Experiments find that Mn5(PO3OH)2(PO4)2(H2O)4 (C2/c, huréaulite) has a density of 3.2 g/cm³.